compound & method & heat capacity [J/(mol K)] \\
\hline
KBF4 (298 K) & experiment & 112.1 \\
SiO2 (quartz, 298 K) & experiment & 44.4 \\
SiC (F-43m, polycrystal, β, CVD) & experiment & 25.6 \\
K (298.15 K) & experiment & 29.51 \\